composition, source, formation enthalpy [kJ/mol]
"NbCl5 (monoclinic, 298 K)", experimental, -797.1
TaC0.826 (298 K), experimental, -123.6
"Li2UO4 (weighted average of two calorimetric cycles, 298.15 K)", experimental, -1968.2
TiN (298 K), experimental, -336.4
"Ca2Al2FeSi3O12(OH) (epidote, derived from phase equilibrium experiments, 298 K)", experimental, -6458.4
Pb3(CO3)2(OH)2 (298 K), experimental, -1914.2
Cu2GeSe3 (298 K), experimental, -174.5
NH4Br (solid), experimental, -273